Mo3Pt is a metal (Eg = 0 eV).

LaPt2B2C is a metallic conductor, and has no band gap.

UPt5 has a band gap of 0 eV. It is a metal.

UPt4Au has no band gap: it is a metal.